Reported measurements

compound, source, core-level binding energy [eV]
"Sb (4p, for Sb)", experimental, 99
"CdS (powder, hexagonal, 2p1/2, for S)", experimental, 162.4
"Cd (N1 (4s), for Cd)", experimental, 108
"NaFeO2 (Fe 2p3/2, for Fe)", experimental, 711.8
"CuFeO2 (delafossite, 1s, for O)", experimental, 530.05
"Bi (5p3/2, for Bi)", experimental, 93.6
"ZnMn(NO)(CN)5(H2O) (N 1s, CN group, for N)", experimental, 398.3
"Ba3Pt4Al4 (Pt 4f7/2, for Pt)", experimental, 70.9